formula	magnetic order (measured)
LaSr2Mn2O7 (antiferromagnetically coupled ferromagnetic sheets)	antiferromagnetic
Mn3Pt (noncollinear)	antiferromagnetic
Sr2IrO4 (canted)	antiferromagnetic
URh0.9Co0.1Ge	ferromagnetic
La0.88Ca0.12MnO3	ferromagnetic
NiS (below first-order transition from paramagnetic metal)	antiferromagnetic
FeF3 (rhombohedral, G-type)	antiferromagnetic
ZnV2O4	antiferromagnetic
CrSBr (Pmmn, bulk, ferromagnetic layers coupled antiferromagnetically)	antiferromagnetic
Mn3GaN (antiperovskite)	antiferromagnetic
FeO(OH) (Pnma, goethite (α), with weak superimposed defect ferromagnetism)	antiferromagnetic
BaMnF4 (canted, weak ferromagnetism, easy axis b)	antiferromagnetic
CuWO4	antiferromagnetic
CaRhO3 (Cmcm, post-perovskite, canted)	antiferromagnetic
NpC (rock-salt)	ferromagnetic
LaFeO3 (perovskite, G-type)	antiferromagnetic
K2Co0.27Fe0.73F4	antiferromagnetic
FeO(OH) (high-pressure form, InO(OH) type)	antiferromagnetic
CePtAl2 (polycrystal)	ferromagnetic
CeAg2Si2 (incommensurate longitudinal wave along a, 4.2 K)	antiferromagnetic
LaFeO3 (Pnma, orthorhombic perovskite, canted, with weak ferromagnetism)	antiferromagnetic
K3(NH3)C60 (orthorhombic)	antiferromagnetic
CeAl2 (Laves phase)	antiferromagnetic
La2CuO3.985 (powder)	antiferromagnetic
Tb2Co7B3	ferrimagnetic
Er (conical structure, ferromagnetic c-axis component)	ferromagnetic
V4O7 (Magnéli phase)	antiferromagnetic
TmNi2B2C	antiferromagnetic
CrN (Pnma, orthorhombic Pnma)	antiferromagnetic
MnCO3 (easy-plane anisotropy)	antiferromagnetic
CeCoGe2.2Si0.8 (polycrystal, BaNiSn3 type)	antiferromagnetic
MnI2 (CdI2 type, helical spin arrangement)	antiferromagnetic